Reported measurements

NH4H2PO4 (r63, 298 K) by measurement -> Pockels coefficient 8.5 pm/V